Values from experiment

- KInGeSe4 (monoclinic): band gap (experimental) 2.3 eV
- In2O3 (cubic, indirect, forbidden): band gap (experimental) 2.6 eV
- InAs (direct, 298 K): band gap (experimental) 0.4 eV
- Si: band gap (experimental) 1.0 eV
- CdGa2S4 (I-4, thiogallate, indirect, optical, 300 K): band gap (experimental) 3.0 eV
- AgCl (Fm-3m, rock-salt, indirect): band gap (experimental) 3.3 eV
- ZnS (P63mc, wurtzite, 300 K): band gap (experimental) 3.8 eV
- GaP (F-43m, zincblende, 77 K): band gap (experimental) 2.3 eV
- CdS (P63mc, wurtzite, direct): band gap (experimental) 2.4 eV
- SrSnO3: band gap (experimental) 4.2 eV
- C (amorphous, film, ta-C, 80-88% sp3, hydrogen-free): band gap (experimental) 2.5 eV
- SnO2 (rutile): band gap (experimental) 3.6 eV
- HfO2 (film, ALD, XPS): band gap (experimental) 5.9 eV
- BaBi4Ti4O15 (powder): band gap (experimental) 3.3 eV
- GaSb (F-43m, zincblende, direct, 77 K): band gap (experimental) 0.8 eV
- CdS (300 K): band gap (experimental) 2.4 eV
- Ag0.5Bi0.5MoO4 (scheelite): band gap (experimental) 3.0 eV
- CdSe (direct): band gap (experimental) 1.9 eV
- SiC (F-43m, 3C, excitonic gap, exciton binding energy not added, 2 K): band gap (experimental) 2.4 eV
- SnTe (Fm-3m, NaCl type, gap at L): band gap (experimental) 0.2 eV
- AgInTe2 (I-42d, chalcopyrite, 300 K): band gap (experimental) 1.0 eV
- ZnO (film, free-exciton peak plus 60 meV binding energy, photoluminescence): band gap (experimental) 3.3 eV
- ZnGeAs1.8P0.2 (I-42d, film, chalcopyrite, epitaxial, lattice matched to GaAs): band gap (experimental) 1.2 eV
- Mg0.36Zn0.64O (P63mc, film, wurtzite): band gap (experimental) 4.2 eV